Experiments find that PbAs2S4 (P21/c, at 400 nm, sartorite, R1, polished section) has a reflectance of 38.6 %.

Experiments find that Si (Fd-3m, at 4000 nm, diamond) has a reflectance of 30.1 %.

Experiments find that NiAs (at 600 nm, nickeline, unpolarised light, mean of many measurements, polished natural mineral) has a reflectance of 56.2 %.

Experiments find that FeS2 (Pa-3, at 400 nm, pyrite, in air, mean of natural samples) has a reflectance of 37.9 %.

Experiments find that FeTiO3 (at 470 nm, ilmenite, natural mineral, in the basal plane) has a reflectance of 20.6 %.

Experiment gives FeO(OH) (Cmc21, at 546 nm, lepidocrocite, γ, maximum over polarisation) a reflectance of 16.8 %.

Experiment gives Pd (at 8000 nm, polished, near-normal incidence) a reflectance of 94.7 %.

Experiments find that Au (at 400 nm, polished surface, 293 K) has a reflectance of 36 %.

Experiment gives NiSbS (at 546 nm, ullmannite, natural mineral, in air) a reflectance of 46.4 %.

Experiments find that PbCO3 (cerussite, visible light) has a reflectance of 10 %.

Experiments find that Ni (at 300 nm, polished) has a reflectance of 41.3 %.

Experiments find that Ni3S2 (R32, at 400 nm, heazlewoodite, polished section, natural mineral) has a reflectance of 34.2 %.